Experimental results

Task: give the experimental result for ZnSe (at 620 nm).
Answer: refractive index 2.586